Reported measurements

- AgTaO3 (R3c, trigonal): unit cell (measured) a = 5.528 Å, c = 13.716 Å
- La0.25Sr0.75FeO3 (Pm-3m, powder, cubic perovskite): unit cell (measured) a = 3.871 Å
- YVO3 (orthorhombic): unit cell (measured) a = 5.284 Å, b = 5.605 Å, c = 7.587 Å
- TiB2 (P6/mmm, AlB2 type): unit cell (measured) a = 3.025 Å, c = 3.233 Å
- CaAl1.98Si0.02O3.98N0.02 (powder, monoclinic): unit cell (measured) a = 8.671 Å, b = 8.092 Å, c = 15.198 Å
- Cu3LuS3 (P-3, trigonal): unit cell (measured) a = 3.87 Å, c = 6.27 Å
- NaCr(SiO3)2 (ureyite, diopside type): unit cell (measured) a = 9.55 Å, b = 8.712 Å, c = 5.273 Å
- TiFe2 (P63/mmc, C14): unit cell (measured) a = 4.78 Å, c = 7.77 Å
- Li2Cs(PO3)3: unit cell (measured) a = 12.284 Å, b = 13.011 Å, c = 10.735 Å
- HfRh3 (Pm-3m, Cu3Au type): unit cell (measured) a = 3.912 Å
- Na2CuP2O7 (β): unit cell (measured) a = 14.728 Å, b = 5.698 Å, c = 8.067 Å
- Mg10Si3O14(OH)4 (superhydrous phase B, 773 K): unit cell (measured) a = 5.137 Å, b = 14.085 Å, c = 8.77 Å
- MnO (NaCl type, low temperature, pseudo-cubic chemical cell below Neel point): unit cell (measured) a = 4.43 Å
- Rb2KC60 (fcc, sample No. 1, nominal composition): unit cell (measured) a = 14.336 Å
- Cs2Hg3I8: unit cell (measured) a = 7.43 Å, b = 21.7 Å, c = 7.68 Å
- CaTiSiO5 (titanite, natural crystal, minor Nb and W; P21/a setting): unit cell (measured) b = 8.712 Å
- La (Fm-3m, β, fcc, high-temperature phase): unit cell (measured) a = 5.303 Å
- Tl1.604Ba2CuO6 (I4/mmm, tetragonal Tl-2201, oxygen content 6+delta; quenched from 840 C): unit cell (measured) a = 3.866 Å, c = 23.24 Å
- CdS (cubic, 300 K): unit cell (measured) a = 5.832 Å
- Gd2WO3.00N2.00 (Fm-3m, powder, defect fluorite): unit cell (measured) a = 5.289 Å
- Cu2MnGeTe4 (tetragonal): unit cell (measured) a = 5.989 Å, c = 11.978 Å
- Ca5Si6O16(OH)2 (clinotobermorite 9 A, monoclinic subcell, A2/m setting): unit cell (measured) a = 5.58 Å, b = 3.65 Å, c = 18.78 Å
- KClO4 (H0_5 type, 598 K): unit cell (measured) a = 7.51 Å
- Si3N4 (hexagonal): unit cell (measured) a = 7.8 Å, c = 5.6 Å